Values from experiment

Experiments find that Fe0.968Mn0.032Sb2 (powder, marcasite, 298 K) has a unit cell of a = 5.836 Å, b = 6.543 Å, c = 3.202 Å.
Experiments find that Rb2ZnSn2S6 (monoclinic) has a unit cell of a = 6.873 Å, b = 13.456 Å, c = 7.285 Å.
Experiment gives U (α, orthorhombic, 298 K) a unit cell of a = 2.853 Å, b = 5.865 Å, c = 4.954 Å.
Experiments find that Ba3AmO6 (powder, Ba3WO6 type, cubic) has a unit cell of a = 8.81 Å.
Experiments find that TiPt3 (Pm-3m, L1_2) has a unit cell of a = 3.89 Å.
Experiment gives Ni50.3Mn26.9Ga22.8 (Fm-3m, polycrystal, L21 austenite, at low temperature) a unit cell of a = 5.83 Å.
Experiment gives K(UO2)(NbO4) a unit cell of a = 7.579 Å, b = 11.321 Å, c = 15.259 Å.
Experiments find that Zn2Ti0.1Sn0.9O4 (Fd-3m, spinel) has a unit cell of a = 8.645 Å.
Experiment gives Yb3Fe4O10 (R-3m, (3,1)-type) a unit cell of a = 3.49 Å, c = 60.79 Å.
Experiment gives NaBrO3 (gamma-irradiated to 14.84 Mrad) a unit cell of a = 6.71 Å.
Experiments find that InGaCoO4 (R-3m, (1,1)-type) has a unit cell of a = 3.312 Å.
Experiments find that Na0.7K0.3(H3O)(UO2)(SiO4)(H2O) (Na-boltwoodite) has a unit cell of a = 27.4 Å, b = 7.02 Å, c = 6.65 Å.